Reported measurements

In the laboratory, UV3O10 shows a unit cell of a = 12 Å, b = 6.926 Å.

In the laboratory, Pd5GaP (tetragonal) shows a unit cell of a = 3.871 Å, c = 6.735 Å.

According to lab measurements, Na2UO4 (α) has a unit cell of a = 9.74 Å, b = 5.72 Å, c = 3.49 Å.

In the laboratory, La2SnS5 (orthorhombic, La2SnS5 type) shows a unit cell of b = 7.915 Å.

According to lab measurements, Pu (Fm-3m, δ, high-temperature phase) has a unit cell of a = 4.637 Å.

According to lab measurements, (NH4)4ThF8 has a unit cell of a = 8.477 Å, b = 8.364 Å, c = 7.308 Å.

In the laboratory, ScInSi2O7 shows a unit cell of a = 6.563 Å, b = 8.55 Å, c = 4.692 Å.

In the laboratory, Fe2VAl (Fm-3m, L2_1) shows a unit cell of a = 5.762 Å.

According to lab measurements, Mg3Ag (cubic) has a unit cell of a = 17.622 Å.

In the laboratory, CaCuSi4O10 (P4/ncc, cuprorivaite, synthetic) shows a unit cell of a = 7.3 Å, c = 15.12 Å.

In the laboratory, Cu5FeS4 (tetragonal) shows a unit cell of a = 10.94 Å, c = 21.88 Å.

In the laboratory, SnBi4Se7 (trigonal) shows a unit cell of a = 4.16 Å.

According to lab measurements, Pb2O5 (orthorhombic) has a unit cell of a = 16.333 Å, b = 8.136 Å, c = 5.261 Å.

In the laboratory, Ag0.81Ce3SnS7 (hexagonal, 450 K) shows a unit cell of a = 10.292 Å, c = 6.033 Å.

In the laboratory, Mn0.9404N0.0596 (δ (tetragonally distorted γ-Mn), quenched from 1000 C, face-centred tetragonal cell) shows a unit cell of a = 3.774 Å, c = 3.662 Å.

According to lab measurements, UAl3 (Pm-3m, AuCu3 type, made by interdiffusion of Al into U) has a unit cell of a = 4.266 Å.